Experimental results

formula, source, isomer shift [mm/s]
"Pr13.5Fe44.5B42 (relative to α-Fe, for Fe, 4.2 K)", lab-measured, 0.136
"Tb5Fe2B6 (vs alpha-Fe, Fe2 on R 3a site, for Fe, 80 K)", lab-measured, 0.63
"MgO (dilute 57Fe impurity, high-spin Fe2+, gamma-irradiated, against sodium ferrocyanide at 300 K, for Fe, 300 K)", lab-measured, 1.1
"Y0.84Sr2.16Cu2.77Fe0.01(SO4)0.22O6.12 (Pmmm, relative to iron metal; species D', 13% of spectral area, for Fe, 298 K)", lab-measured, -0.097
"(Mg0.93Fe0.07)3Si2O5(OH)4 (chrysotile, against Fe metal; octahedral Fe3+, 32% of area, for Fe, 298 K)", lab-measured, 0.27
"FeO (against Fe metal, for Fe, 295 K)", lab-measured, 0.93
"La0.5Ca0.5FeO3 (perovskite, relative to Fe foil, Fe5+ site, for Fe, 4.2 K)", lab-measured, -0.07
"InSb (relative to SnO2 (121mSn source), for Sb)", lab-measured, -8.55
"Pt (dilute Au impurity in host, extrapolated to zero Au content, relative to Au metal, for Au, 4.2 K)", lab-measured, 1.4
"KSnBr3(H2O) (relative to BaSnO3 source at room temperature, for Sn, 80 K)", lab-measured, 3.96
"Al (dilute 197Au impurity in the host lattice, against metallic gold, for Au)", lab-measured, 7.6
"YBa2Cu2.95Fe0.05O7 (relative to bcc Fe; component D-2 (Cu1 site); oxygen-loaded at 723 K, oxygen content 7-x, for Fe, 298 K)", lab-measured, -0.01
"Fe0.91C0.09 (martensite, against α-Fe; Fe nearest neighbour to octahedral C, for Fe, 65 K)", lab-measured, 0.15
"SnF4 (relative to SnO2, for Sn)", lab-measured, -0.47
"Sm2O3 (152Sm 122 keV line, relative to 152Eu in CaF2 source, for Sm, 4.2 K)", lab-measured, 1.65
"Yb5Fe2B6 (vs alpha-Fe, Fe1 6c site, for Fe, 80 K)", lab-measured, 0.59
"FeSn2 (I4/mcm, CuAl2 type, relative to β-Sn, for Sn)", lab-measured, -0.33
"AsI3 (relative to ZnTe source, for I, 85 K)", lab-measured, 0.57
"Nd2Fe17N2.6 (18h site, relative to room-temperature alpha-iron, for Fe, 85 K)", lab-measured, 0.195
"SrFe6Cr6O19 (4f2 site, relative to Rh, paramagnetic, for Fe, 489 K)", lab-measured, 0.01
"AuCl (relative to 197Au in Pt, for Au)", lab-measured, -1.42
"Cs2SbF5 (relative to InSb, for Sb)", lab-measured, -3.78
"Co (dilute Au impurity in host (197Pt-doped), relative to Au metal, for Au, 4.2 K)", lab-measured, 5.3
"KAu(CN)4(H2O) (against Pt source, for Au, 4.2 K)", lab-measured, 4.75
"FeS2 (Pnnm, marcasite, relative to metallic iron, for Fe, 300 K)", lab-measured, 0.27
"FeOOH (γ, relative to sodium nitroprusside (SNP), for Fe)", lab-measured, 0.648
"Fe0.9824C0.0176 (martensite, vs alpha-Fe; Fe next-nearest neighbour to octahedral C, for Fe, 298 K)", lab-measured, 0.148
"Fe3O4 (against bcc Fe; A site, Fe(III), for Fe, 298 K)", lab-measured, 0.26
"Fe2W (P63/mmc, C14, relative to alpha-Fe, for Fe, 298 K)", lab-measured, -0.25
"AlFeF5(H2O)7 (relative to metallic Fe, for Fe, 293 K)", lab-measured, 1.24
"La0.5Sr0.5Fe0.5Co0.5O3 (powder, perovskite, Fe3+ singlet, relative to metallic iron at room temperature, for Fe, 298 K)", lab-measured, 0.28
"Cs3Pt(SnF3)5 (against BaSnO3 source, for Sn, 95 K)", lab-measured, 1.46